According to lab measurements, Sm2Si2O7 (powder, type G (pseudo-orthorhombic, P21/n)) has a unit cell of a = 5.383 Å, b = 8.564 Å, c = 12.855 Å.
In the laboratory, ZnAl2S4 (Fd-3m, spinel) shows a unit cell of a = 10.001 Å.
According to lab measurements, Ca2Al4Si12O32(H2O)8 (yugawaralite) has a unit cell of a = 6.72 Å, b = 13.93 Å, c = 10.04 Å.
According to lab measurements, LiMnO2 (powder, monoclinic) has a unit cell of a = 5.439 Å, b = 2.809 Å, c = 5.395 Å.
According to lab measurements, Cu15Si4 (ε, cI76) has a unit cell of a = 9.71 Å.
In the laboratory, Zn4(BO2)6S (sodalite, cubic) shows a unit cell of a = 7.635 Å.
According to lab measurements, SrBe13 (Fm-3c, NaZn13 type) has a unit cell of a = 10.45 Å.
In the laboratory, Al4.58Si1.29V0.14O9.71 (powder, mullite, 3.5 wt% V2O4, formula from wt% analysis) shows a unit cell of a = 7.551 Å, b = 7.698 Å, c = 2.894 Å.
According to lab measurements, TmBa2Cu3O5.95 (tetragonal, annealed in vacuum) has a unit cell of a = 3.849 Å, c = 11.788 Å.
In the laboratory, PbTeO3 (monoclinic) shows a unit cell of a = 26.442 Å, b = 4.601 Å, c = 17.89 Å.
In the laboratory, Al2CuLi (P6/mmm) shows a unit cell of a = 4.954 Å, c = 9.327 Å.
According to lab measurements, (NH4)3ZnCl5 has a unit cell of a = 8.716 Å, b = 9.887 Å, c = 12.625 Å.
In the laboratory, Nd2Ru2O7 (Fd-3m, pyrochlore) shows a unit cell of a = 10.331 Å.
According to lab measurements, Li4Mo6S8 has a unit cell of a = 9.73 Å, c = 10.53 Å.
In the laboratory, Sr5(CrO4)3Cl (apatite) shows a unit cell of a = 10.125 Å, c = 7.328 Å.
In the laboratory, K5Nd(MoO4)4 shows a unit cell of a = 5.96 Å, c = 20.49 Å.
In the laboratory, Tl0.3MoO3 (blue bronze) shows a unit cell of a = 18.486 Å.
According to lab measurements, Co2HfGa (Fm-3m, L2_1) has a unit cell of a = 6.032 Å.
In the laboratory, PmF3 (hexagonal) shows a unit cell of a = 6.97 Å, c = 7.19 Å.
In the laboratory, TeCl3SbF6 shows a unit cell of a = 17.031 Å, b = 8.46 Å, c = 6.398 Å.
According to lab measurements, LiCd (Fd-3m, B32) has a unit cell of a = 6.715 Å.
In the laboratory, Ga6Rb0.67O9.33 (mullite type) shows a unit cell of a = 8.009 Å, b = 8.018 Å, c = 3.042 Å.
In the laboratory, Zn1.8Al1.47S4 (defect wurtzite, approximate composition, 298 K) shows a unit cell of a = 3.76 Å, c = 6.15 Å.
In the laboratory, ZnGa2Te4 (I-4, defect chalcopyrite, structure uncertain, 298 K) shows a unit cell of a = 5.937 Å, c = 11.87 Å.